Experimental results

Tb (low reliability) | measured | Young's modulus 57.5 GPa
SiC (F-43m, 3C, isotropic aggregate average from single-crystal elastic constants, 298 K) | measured | Young's modulus 436.2 GPa
Co73Si15B12 (amorphous) | measured | Young's modulus 88.26 GPa
Fe (80 K) | measured | Young's modulus 222.9 GPa
Th (Fm-3m, fcc) | measured | Young's modulus 74.5 GPa
ZrB2 (P6/mmm, AlB2 type) | measured | Young's modulus 489 GPa
BaSO4 (barite, along 45 deg between b and c) | measured | Young's modulus 36.9 GPa
Si (bulk) | measured | Young's modulus 165 GPa
Ni (polycrystal, cast) | measured | Young's modulus 210 GPa
AlCrTaTiZrN5 (Fm-3m, film, NaCl type fcc, deposited at -150 V bias) | measured | Young's modulus 360 GPa
MgAl2O4 (Fd-3m, ceramic, spinel, spark plasma sintered at 1350 °C) | measured | Young's modulus 272 GPa
Ta (300 K) | measured | Young's modulus 183 GPa
Ir (polycrystal, 293 K) | measured | Young's modulus 517.1 GPa
Al (99.5% pure, 298 K) | measured | Young's modulus 68.65 GPa
Al2O3 (ceramic, α, approximate) | measured | Young's modulus 400 GPa
Y3Al5O12 (Ia-3d, garnet, average from measured elastic constants) | measured | Young's modulus 280 GPa